{"formula": "Ce0.92Th0.08Cu2.2Si2", "source": "experimental", "Néel temperature [K]": 2.4}
{"formula": "FeF3 (crystalline, canted antiferromagnet)", "source": "experimental", "Néel temperature [K]": 363}
{"formula": "VCl2 (P-3m1)", "source": "experimental", "Néel temperature [K]": 35.8}
{"formula": "DyMnO3 (perovskite, approximate, onset of collinear sinusoidal order, zero field)", "source": "experimental", "Néel temperature [K]": 40}
{"formula": "NdRh4B4 (P42/nmc, CeCo4B4 type, upper of two magnetic transitions)", "source": "experimental", "Néel temperature [K]": 1.31}
{"formula": "UIrGe (Pnma, TiNiSi type)", "source": "experimental", "Néel temperature [K]": 16}
{"formula": "GdBa2Cu3O6.5 (Gd ordering)", "source": "experimental", "Néel temperature [K]": 2.2}
{"formula": "Mn0.9Li0.1Se", "source": "experimental", "Néel temperature [K]": 71}
{"formula": "GdNi2B2C (approximate magnetic ordering temperature)", "source": "experimental", "Néel temperature [K]": 19}
{"formula": "CaFeO3 (perovskite)", "source": "experimental", "Néel temperature [K]": 115}
{"formula": "BaMnF4", "source": "experimental", "Néel temperature [K]": 25}
{"formula": "Ba2CoWO6 (cubic perovskite-related)", "source": "experimental", "Néel temperature [K]": 17}
{"formula": "NpNi2Ge2 (I4/mmm, ThCr2Si2 type)", "source": "experimental", "Néel temperature [K]": 27}
{"formula": "DyB2C2 (LaB2C2 type)", "source": "experimental", "Néel temperature [K]": 15.3}
{"formula": "Ce(Os0.5Fe0.5)2Al10 (polycrystal, magnetic phase transition T0, antiferromagnetic order proposed)", "source": "experimental", "Néel temperature [K]": 21}
{"formula": "Mn3GaC", "source": "experimental", "Néel temperature [K]": 150}
{"formula": "YFe2O4 (powder, oxygen-deficient, non-stoichiometric)", "source": "experimental", "Néel temperature [K]": 200}
{"formula": "GdVO3 (distorted perovskite, V sublattice)", "source": "experimental", "Néel temperature [K]": 118}
{"formula": "YbRh2Si2", "source": "experimental", "Néel temperature [K]": 0.08}
{"formula": "HoPd2Sn", "source": "experimental", "Néel temperature [K]": 5}
{"formula": "Cr0.99V0.01", "source": "experimental", "Néel temperature [K]": 220}
{"formula": "CoCl2 (hexagonal layer magnetic ion lattice)", "source": "experimental", "Néel temperature [K]": 25}
{"formula": "Tm", "source": "experimental", "Néel temperature [K]": 60}
{"formula": "La5Re3FeO16 (pillared perovskite, antiferromagnetic stacking of ferrimagnetic planes)", "source": "experimental", "Néel temperature [K]": 155}